compound & method & electronic permittivity \\
\hline
Na0.65Ca0.35Al1.35Si2.65O8 (plagioclase (andesine), at optical frequencies) & experiment & 2.41 \\
PbF2 (Fm-3m, fluorite, approximate value) & experiment & 2.9 \\
HfSiO4 & experiment & 3.8 \\
PbTe (4.2 K) & experiment & 34 \\
Na0.99Ca0.01Al1.01Si2.99O8 (plagioclase (albite), at optical frequencies) & experiment & 2.34 \\
MnO (298 K) & experiment & 4.47 \\
CuGaSe2 (in the basal plane) & experiment & 8.2 \\
ZrSiO4 (I41/amd, zircon, in the basal plane) & experiment & 3.5 \\
Bi2S3 (in the basal plane) & experiment & 9 \\
ZrS2 (in the basal plane) & experiment & 9.23 \\
SiC (F-43m, 3C) & experiment & 6.5 \\
FeS2 & experiment & 21.32 \\
GaN (hexagonal, 298 K) & experiment & 5.35 \\
KCl & experiment & 2.19 \\
BaTe (Fm-3m, rock-salt) & experiment & 5.66 \\
Rb6C70 (film, zero-energy limit from electron energy loss) & experiment & 8 \\
CuCl (zincblende) & experiment & 3.7 \\
KI & experiment & 2.69 \\
CdCr2Se4 (295 K) & experiment & 11 \\
LaMnO3 & experiment & 3.9 \\
Ga2O3 (β, along a, 298 K) & experiment & 3.7 \\
CdSe (P63mc, wurtzite, in the basal plane) & experiment & 6.1 \\
EuSe (Fm-3m, cubic) & experiment & 5.3 \\
MgO (cubic) & experiment & 2.964 \\